Researchers measured AgPbSb3S6 (andorite VI (senandorite), orthorhombic) and found that its unit cell is c = 25.48 Å.
Researchers measured NiO (Fm-3m, α, NaCl type) and found that its unit cell is a = 4.19 Å.